Measured properties

- NaCs2Co(NO2)6 (cubic): unit cell (experimental) a = 10.7 Å
- Mn (I-43m, α, 293 K): unit cell (experimental) a = 8.911 Å
- BaIrO3 (polycrystal, monoclinic): unit cell (experimental) a = 10.015 Å, b = 5.748 Å, c = 15.157 Å
- Ca8La2(SiO4)2(PO4)4O (P63/m, apatite): unit cell (experimental) a = 9.48 Å, c = 6.957 Å
- Pb5(AsO3)3Cl (P63/m, finnemanite): unit cell (experimental) a = 10.322 Å, c = 7.055 Å
- KCN (Fm-3m, rock salt): unit cell (experimental) a = 6.54 Å
- Zr4Fe4Si7 (I4/mmm, Co4Zr4Ge7 type): unit cell (experimental) a = 13.056 Å, c = 5.09 Å
- WP2 (MoP2 type): unit cell (experimental) a = 3.166 Å, b = 11.161 Å, c = 4.973 Å